Pb2Cu(BO3)2 | experimental | unit cell a = 5.631 Å, b = 8.763 Å, c = 6.202 Å
K3Sb (P63/mmc, α) | experimental | unit cell a = 6.03 Å, c = 10.69 Å